formula, source, superconducting temperature [K]
"YBa2Cu3O6.4 (film, approximate, 1200 A epitaxial film on MgO)", measured, 50
In2Bi, measured, 5.1
"LaSn3 (Pm-3m, L1_2)", measured, 6
La (one of two listed values), measured, 4.9
"TiO (Fm-3m, NaCl structure, stoichiometric, vacancy-free, prepared at 77 kbar and 1923 K)", measured, 2.3
"YBa2Cu3O7 (film, orthorhombic, zero resistance, onset 90 K; oxygen-deficient O7-x, x not stated; film composition Y0.91Ba2Cu3)", measured, 82
K2CsC60, measured, 24
LuRuB2 (orthorhombic LuRuB2 type), measured, 10
"La1.90Ca0.10CuO4 (T, approximate onset of shielding at 10 Oe)", measured, 15
"Nb3Sn0.3Sb0.7 (Pm-3n, Cr3Si type)", measured, 6.8
"YBa2Cu2.75Ni0.25O7 (ceramic, nominal composition, oxygen content 7-delta)", measured, 68
Ta2Pd0.97S6, measured, 4
In (crystalline element), measured, 3.4
Bi1.7Pb0.3Sr2Ca2Cu3O10, measured, 108
"Be (film, approximate, depends on film formation temperature)", measured, 8.4
"NbSnTaV (Pm-3n, A15)", measured, 6.2
"V2.8Mn0.2Si (Pm-3n, Cr3Si type, solid solution, 5 at.% Mn, 800 C)", measured, 15
"Tl0.5Pb0.5Sr2Ca2Cu3O9 (Tl-1223, Ag-sheathed tape, oxygen content 9+delta)", measured, 120
"Pb (Fm-3m, fcc)", measured, 7.2
Ce0.6Gd0.4O0.84F0.16FeAs (1111), measured, 48
"Pb (Fm-3m, α, A1)", measured, 7.2
"Y0.85Ca0.15Ba2Cu2.85Ni0.15O7 (ceramic, nominal composition, oxygen content 7-delta)", measured, 74
Nb0.37Ti0.63 (approximate; 47 wt% Ti), measured, 9
Tl2Ba2CaCu2O8 (optimal stoichiometry), measured, 110
"TaPt (P42/mnm, CrFe type (tetragonal))", measured, 1
Pb4Pt, measured, 2.8
CaRh1.2Sn4.5 (cP40), measured, 8.7
"MgB2 (P6/mmm, isotopically pure 10B)", measured, 40
Bi2.2Sr1.8Ca1.05Cu1.8705Li0.2795O8, measured, 93
Y2Fe3Si5, measured, 2.2
UPd2Al3 (highest reported), measured, 2
"Tl0.5Pb0.5CaSr2Cu2O7 (P4/mmm, maximum value)", measured, 90